- AlN (ceramic, commercial substrate grade AN242): Young's modulus (measured) 320 GPa
- Ni (polycrystal, annealed, commercial purity (at least 99.0% Ni)): Young's modulus (measured) 210 GPa
- Mg: Young's modulus (measured) 45.1 GPa
- Ni (wrought): Young's modulus (measured) 207 GPa
- Sb (298 K): Young's modulus (measured) 77.9 GPa
- Ta (973 K): Young's modulus (measured) 166.71 GPa
- Ti (polycrystal, isostatically pressed and sintered powder, 95-98% dense, 673 K): Young's modulus (measured) 81.4 GPa
- ZrSiO4 (ceramic, zircon, sintered, 5-15% porosity): Young's modulus (measured) 210 GPa